Measured properties

Task: give the experimental result for Fe3O4 (Fd-3m, powder, spinel, isothermal, 3rd-order Birch-Murnaghan fit, K' free, 298 K).
Answer: bulk modulus 184 GPa